Experimental results

compound, source, magnetic order
YBaFe2O5, experimental, antiferromagnetic
Fe0.378Co0.523Cr0.099, experimental, ferromagnetic
CoCl2 (ferromagnetic layers coupled antiferromagnetically), experimental, antiferromagnetic
"TmIr2 (Fd-3m, C15 Laves)", experimental, ferromagnetic
Pr0.5Ca0.5Mn0.97Ru0.03O3, experimental, ferromagnetic
PrCo2Si2, experimental, antiferromagnetic
"Lu3Fe5O12 (Ia-3d, garnet)", experimental, ferrimagnetic
"UCoGe (Pnma, TiNiSi type)", experimental, ferromagnetic